Researchers measured Ca4.5Al9Si27O72(H2O)27 (P63/mmc, erionite) and found that its unit cell is a = 13.26 Å, c = 15.12 Å.

When RbNiF3 (P63/mmc, 6H) is measured, the unit cell is a = 5.84 Å, c = 14.308 Å.

Researchers measured Li2Fe2O4 (tetragonal) and found that its unit cell is a = 4.049 Å, c = 8.742 Å.

When Pu (ε (bcc)) is measured, the unit cell is a = 3.635 Å.

When SnSSe (P-3m1, CdI2 type (C6)) is measured, the unit cell is a = 3.716 Å.

When TlBa2Ca4Cu5O13 (1245, tetragonal) is measured, the unit cell is a = 3.8 Å, c = 22 Å.

Researchers measured BaGa0.2Fe11.8O19 (ceramic, M-type hexaferrite, sintered with 3 wt% Bi2O3 aid, 298 K) and found that its unit cell is a = 5.89 Å, c = 23.208 Å.

When TbCl3(H2O)6 (298 K) is measured, the unit cell is c = 7.88 Å.

When BaCeO3 (perovskite, monoclinic pseudocubic cell, 8 formula units) is measured, the unit cell is a = 8.754 Å.

Researchers measured CsF (Fm-3m, NaCl structure, 293 K) and found that its unit cell is a = 6.02 Å.

Researchers measured Ba2InSbO6 (cubic, doubled cell) and found that its unit cell is a = 8.269 Å.

When LaOCl (powder, 298 K) is measured, the unit cell is a = 4.12 Å, c = 6.882 Å.